Experimental results

[measured] KCl (Fm-3m, rock salt, 298 K): heat capacity = 51.34 J/(mol K)
[measured] Na0.99Ca0.01Al1.01Si2.99O8 (albite, 273 K): heat capacity = 186 J/(mol K)